Experimental results

By experiment, one obtains for C (diamond) a hardness of 8000 kgf/mm².